{"formula": "Mg1.2Fe1.6Ti0.2O4 (Fd-3m, polycrystal, spinel, quenched from 1200 C)", "source": "experimental", "Curie temperature [K]": 490}
{"formula": "Ni50Mn27Ga23 (as-cast)", "source": "experimental", "Curie temperature [K]": 372}
{"formula": "CeSi1.7 (I41/amd, α-ThSi2 type, upper of two transitions)", "source": "experimental", "Curie temperature [K]": 13.7}
{"formula": "MnAs0.7Sb0.3 (P63/mmc, NiAs type)", "source": "experimental", "Curie temperature [K]": 227}
{"formula": "NiCr2O4 (ferrimagnetic transition)", "source": "experimental", "Curie temperature [K]": 65}
{"formula": "Pr0.63Bi0.07Sr0.3MnO3", "source": "experimental", "Curie temperature [K]": 256}
{"formula": "MnSi (P213, film, B20, textured film on Si, flash lamp annealed)", "source": "experimental", "Curie temperature [K]": 41}
{"formula": "(Pd0.75Ag0.25)0.99Fe0.01 (polycrystal)", "source": "experimental", "Curie temperature [K]": 6}